Experiments find that Sn has a work function of 4.28 eV.